compound	formation enthalpy (measured) [kcal/mol]
Ti5Si3 (298 K)	-139
CdBr2 (R-3m, CdCl2 type, 298 K)	-75.2
MoOCl4	-153.43
EuCl3 (298 K)	-223.71
PbCrO4 (298 K)	-217.7
NbC (Fm-3m, NaCl type, 298 K)	-33
KMnCl3 (298 K)	-223.4
TiO (α)	-124.1
BeCO3 (298 K)	-234.6
CaC2 (298 K)	-14.8
Ag2N2O2	34.4
CrCl3 (298 K)	-132
YCl3 (CrCl3 type, 298 K)	-232.7
FeI2 (298 K)	-27.8
Zn(CN)2 (298.15 K)	22.9
EuSn3 (Pm-3m, AuCu3 type)	-50.48